formula & method & diffusion prefactor D0 [cm²/s] \\
\hline
Ti (Im-3m, β (bcc), straight-line Arrhenius fit, for Ti) & experiment & 0.00045 \\
Ge (interstitial solute, for Li) & experiment & 0.0025 \\
Au (for Au, 994 to 1239 K) & experiment & 0.02 \\
Si (low dopant concentration, for S, 1323 to 1623 K) & experiment & 0.9 \\